{"formula": "Al (Fm-3m, fcc (A1), 293 K)", "source": "experimental", "density [g/cm³]": 2.7}
{"formula": "Cu0.5Al2.5S4 (Fd-3m, spinel)", "source": "experimental", "density [g/cm³]": 3.1}
{"formula": "PbTe (Fm-3m, polycrystal, rock-salt, n-type, halogen-doped, hot-pressed, maximum density reached, 298 K)", "source": "experimental", "density [g/cm³]": 8.2}
{"formula": "Li2TiO3", "source": "experimental", "density [g/cm³]": 3.5}